Laboratory data

compound & method & static permittivity \\
\hline
CdS (hexagonal, constant strain (clamped), in the basal plane) & experiment & 9.02 \\
MgF2 (microwave, hundreds of MHz to tens of GHz) & experiment & 5.1 \\
KNbO3 (orthorhombic perovskite, clamped, along a, 295 K) & experiment & 34 \\
Al2O3 (manufacturer's data) & experiment & 9.8 \\
BN (ceramic, hexagonal, hot-pressed, at 5 GHz, 1373 K) & experiment & 4.88 \\
RbHSO4 (along c, 298 K) & experiment & 10 \\
Ba0.946Ca0.054Ti0.9098Sn0.0902O3 (ceramic, rhombohedral-orthorhombic-tetragonal phase boundary, 298 K) & experiment & 5600 \\
PbO (at 100 MHz, 298 K) & experiment & 25.9 \\